Values from experiment

Experiments find that Si ((001) face, 2.2e+19 carriers per cm³, 2p3/2, n+ type, water-saturated 2x1 surface, includes surface band bending, for Si) has a core-level binding energy of 99.41 eV.

Experiments find that Ni0.798Ir0.202 (2p3/2, relative to Fermi level, for Ni) has a core-level binding energy of 852.47 eV.

Experiments find that NOClO4 (solid, N 1s, NO+ ion, for N) has a core-level binding energy of 409 eV.

Experiment gives MoS2 (film, Mo 3d3/2, Mo4+ component in Ce-Ti-doped sputtered coating, C 1s at 284.8 eV, for Mo) a core-level binding energy of 232.2 eV.

Experiments find that YBa2Cu3O7 (film, orthorhombic, O 1s, bulk chain oxygen, curve-fitted component, for O, 300 K) has a core-level binding energy of 527.4 eV.

Experiment gives TiN (Ti 2p3/2, C 1s = 284.6 eV, in TiN+BN heated at 1400 °C, for Ti) a core-level binding energy of 455.6 eV.

Experiment gives Lu (4p3/2, for Lu) a core-level binding energy of 359.2 eV.

Experiment gives Re2O7 (4f7/2, Re(VII), after 373 K in vacuum, for Re) a core-level binding energy of 46.5 eV.

Experiments find that LaMnO3 (powder, Mn 2p3/2, for Mn) has a core-level binding energy of 641.3 eV.

Experiments find that Yb2O3 (4d, for Yb) has a core-level binding energy of 185.2 eV.

Experiments find that In2Se3 (3d5/2, for In) has a core-level binding energy of 444.8 eV.

Experiments find that Al2O3 (sapphire, Al 2p, for Al) has a core-level binding energy of 74.4 eV.

Experiments find that TiO2 (2p3/2, standard TiO2 sample, for Ti) has a core-level binding energy of 458.7 eV.

Experiment gives KAg(CN)2 (powder, 2p3/2, relative to vacuum, charging-corrected with C 1s = 290.0 eV, for K) a core-level binding energy of 297.5 eV.

Experiments find that YBa2Cu3O7 (film, Ba 3d5/2, bulk component, for Ba, 298 K) has a core-level binding energy of 778.6 eV.

Experiment gives PdCl2 (3d5/2, for Pd, 173 K) a core-level binding energy of 338.3 eV.